formula, source, bulk modulus [GPa]
Be, experimental, 106
Hg (rhombohedral), experimental, 38
"Fe0.924O (Fm-3m, wustite (B1), isothermal, K' fixed at 4.0, 298 K)", experimental, 142
Mg2SiO4 (ringwoodite), experimental, 185
"SiO2 (amorphous, fused quartz fibre)", experimental, 37
InSe, experimental, 24
Ag0.9693Mg0.0307 (298 K), experimental, 100
"Ni (fcc, adiabatic)", experimental, 190